Laboratory data

| composition | formation enthalpy [kJ/mol], measured |
|---|---|
| B2O3 (crystalline, 298.15 K) | -1273.5 |
| Al2O3 | -1580 |
| VCl3 (298 K) | -580.7 |
| Al2SiO5 (sillimanite, 298 K) | -2584 |
| Tl2O3 (C-M2O3 type, 298 K) | -395 |
| Nd2WO6 | -2831 |
| MnO2 (298 K) | -520 |
| Lu2O3 (cubic, 298 K) | -1878.2 |